According to lab measurements, Bi (in the basal plane, 303 K) has a thermal conductivity of 9.24 W/(m K). In the laboratory, Cr3C2 (ceramic, pressed and sintered, 293 K) shows a thermal conductivity of 13 W/(m K).